Measured properties

formula & method & unit cell \\
\hline
TiS1.5Te0.5 & experiment & a = 3.501 Å, c = 5.961 Å \\
PbS2O3 (orthorhombic) & experiment & a = 7.18 Å, b = 6.92 Å, c = 16.116 Å \\